- Ti (polycrystal, commercially pure, as made by laser engineered net shaping): Vickers hardness (lab-measured) 346 kgf/mm²
- Ni (film, electrodeposited, Watts bath pH 3.0, annealed 430 C 15 min): Vickers hardness (lab-measured) 66 kgf/mm²
- Mo2C ((0001) face, 100 g load, 298 K): Vickers hardness (lab-measured) 1640 kgf/mm²
- Ag (film, soft electrodeposited plating): Vickers hardness (lab-measured) 75 kgf/mm²
- B (β): Vickers hardness (lab-measured) 2060 kgf/mm²
- Au (natural mineral, mean of reported values): Vickers hardness (lab-measured) 65 kgf/mm²
- Pb3Zn3TeO6(PO4)2 (Cmmm, kuksite, 10 g load): Vickers hardness (lab-measured) 325 kgf/mm²
- Mg80Y5Ni15 (amorphous, metallic glass ribbon): Vickers hardness (lab-measured) 224 kgf/mm²
- NbB2 (P6/mmm, AlB2 type): Vickers hardness (lab-measured) 3130 kgf/mm²
- TiC (microhardness, 50 g load): Vickers hardness (lab-measured) 3200 kgf/mm²
- Nb0.85Mo0.15 (polycrystal, HV 10, sintered, rolled, annealed 1700 °C 45 min): Vickers hardness (lab-measured) 220 kgf/mm²
- Si3N4 (ceramic, pressureless sintered): Vickers hardness (lab-measured) 1500 kgf/mm²
- TaN: Vickers hardness (lab-measured) 1110 kgf/mm²
- Y3Ga5O12 (Ia-3d, (111) face, garnet, Nd-doped): Vickers hardness (lab-measured) 1500 kgf/mm²
- Pb (fcc, annealed): Vickers hardness (lab-measured) 4 kgf/mm²
- Cu2S (chalcocite): Vickers hardness (lab-measured) 84 kgf/mm²